{"formula": "FeOOH (Pnma, goethite, approximate, extrapolated to low temperature, for Fe)", "source": "experimental", "hyperfine field [kOe]": 504}
{"formula": "Fe (dilute implanted Xe impurity, low-field site, radiation-damaged, for Xe, 4.2 K)", "source": "experimental", "hyperfine field [kOe]": 300}
{"formula": "YBa2Cu3O6 (planar Cu(2) site, antiferromagnetic state, for Cu)", "source": "experimental", "hyperfine field [kOe]": 80}
{"formula": "Fe3.2N (ε, Fe with one N neighbour, for Fe, 295 K)", "source": "experimental", "hyperfine field [kOe]": 298}
{"formula": "Dy(OH)3 (for Dy, 1.7 K)", "source": "experimental", "hyperfine field [kOe]": 5500}
{"formula": "Ni (for Ni, 0 K)", "source": "experimental", "hyperfine field [kOe]": 75}
{"formula": "HoFeO3 (orthoferrite, extrapolated to 0 K, for Fe)", "source": "experimental", "hyperfine field [kOe]": 548}
{"formula": "La0.8Sr0.2Mn0.5Fe0.5O3 (powder, Fe3+ sextet, 6% abundance, for Fe, 77 K)", "source": "experimental", "hyperfine field [kOe]": 498}
{"formula": "PdMnSb (F-43m, powder, C1_b, approximate rounded value, low temperature, for Sb)", "source": "experimental", "hyperfine field [kOe]": 300}
{"formula": "FeOOH (akaganeite (β), first of three subspectra, for Fe, 4 K)", "source": "experimental", "hyperfine field [kOe]": 489}
{"formula": "K3Fe(CN)6 (paramagnet, hyperfine tensor y component, extrapolated to magnetic saturation, for Fe, along y)", "source": "experimental", "hyperfine field [kOe]": 277}
{"formula": "EuO (151Eu, Eu2+, for Eu, 4 K)", "source": "experimental", "hyperfine field [kOe]": 300}
{"formula": "Ni (dilute recoil-implanted 19F impurity in Ni host, second of two fields, for F, 290 K)", "source": "experimental", "hyperfine field [kOe]": 91}
{"formula": "BiFeO3 (perovskite, value at 0 K, for Fe, 0 K)", "source": "experimental", "hyperfine field [kOe]": 555}
{"formula": "Fe5C2 (chi carbide, monoclinic Mn5C2 type, site II, for Fe, 298 K)", "source": "experimental", "hyperfine field [kOe]": 184}